Values from experiment

According to lab measurements, Sb4F16 has a unit cell of a = 9.32 Å, b = 12.07 Å, c = 11.6 Å.

In the laboratory, Zr2Si1.8Se1.99 (tetragonal) shows a unit cell of a = 3.624 Å, c = 8.36 Å.

According to lab measurements, SrH2 (orthorhombic) has a unit cell of a = 6.377 Å, b = 7.358 Å, c = 3.883 Å.

In the laboratory, Al2GeO5 (mullite type) shows a unit cell of a = 7.63 Å, b = 7.779 Å, c = 2.929 Å.

According to lab measurements, DyAl (Pm-3m, CsCl type) has a unit cell of a = 3.683 Å.

In the laboratory, Ba (bcc) shows a unit cell of a = 5.028 Å.

According to lab measurements, YbC2 (I4/mmm, CaC2 type, 5 K) has a unit cell of a = 3.625 Å.

In the laboratory, WS2 (tungstenite) shows a unit cell of a = 3.154 Å, c = 12.362 Å.

According to lab measurements, Gd2O2S (P-3m1, powder) has a unit cell of a = 3.848 Å, c = 6.641 Å.

According to lab measurements, FeSi2 (P4/mmm, α) has a unit cell of c = 5.13 Å.

In the laboratory, Hg3CrO4S2 (edoylerite, monoclinic) shows a unit cell of a = 7.528 Å.

In the laboratory, Pd0.754Au0.126Ag0.120 (homogenized at 1173 K, annealed at 873 K, 298 K) shows a unit cell of a = 3.936 Å.

According to lab measurements, Co3Sn2 (hexagonal) has a unit cell of a = 16.445 Å, c = 5.179 Å.

In the laboratory, SrRuO3 (orthorhombic perovskite, Pnma) shows a unit cell of a = 5.533 Å, b = 7.847 Å, c = 5.569 Å.

In the laboratory, Cu2CdSiSe4 (wurtz-stannite, 300 K) shows a unit cell of a = 7.99 Å, b = 6.824 Å.

According to lab measurements, Mn2Sn (NiAs type) has a unit cell of a = 4.4 Å.